Measured properties

[measured] Sb: melting point = 627 °C
[measured] Nb4Si (hexagonal, incongruent): melting point = 1950 °C
[measured] I3AlCl4 (congruent): melting point = 45 °C
[measured] SnS2 (high-temperature form, congruent, high-temperature form stable with excess sulfur): melting point = 865 °C
[measured] Co2TiO4 (cubic): melting point = 1575 °C
[measured] Rb3(AlS2)3(GeS2)7 (monoclinic, congruent): melting point = 873 °C
[measured] Y2.97Nd0.03Al5O12: melting point = 1970 °C
[measured] Cs2TiBr6 (in sealed capillary): melting point = 720 °C
[measured] Cs3ScCl6: melting point = 878 °C
[measured] Ta2O5 (α (high-temperature)): melting point = 1872 °C
[measured] Nd2O3: melting point = 2271 °C
[measured] La2O3 (approximate value): melting point = 2300 °C
[measured] IF7: melting point = 6 °C
[measured] SiO2 (β-cristobalite): melting point = 1705 °C
[measured] ErBr3: melting point = 950 °C
[measured] Y3Fe5O12 (Ia-3d, garnet, incongruent, in air): melting point = 1555 °C
[measured] GdAlO3 (perovskite, approximate): melting point = 2050 °C
[measured] CaSn3: melting point = 627 °C
[measured] Tl (bcc): melting point = 303 °C
[measured] LaAlO3: melting point = 2110 °C
[measured] VCl4: melting point = -25.7 °C
[measured] HgTe: melting point = 673 °C
[measured] NiSi2 (Fm-3m, C1): melting point = 994 °C
[measured] BeO (hexagonal): melting point = 2570 °C
[measured] PbBi4Te7 (incongruent): melting point = 583 °C
[measured] ThP (congruent, P/Th = 0.99): melting point = 2990 °C
[measured] TiCo2 (Fd-3m, cubic Laves, incongruent, peritectic): melting point = 1235 °C
[measured] ScBr3: melting point = 948 °C
[measured] Ti2S (incongruent): melting point = 1410 °C
[measured] RhF5: melting point = 95 °C
[measured] Te (gray, hexagonal): melting point = 450 °C
[measured] AlCl3 (above its sublimation point, under pressure): melting point = 192.4 °C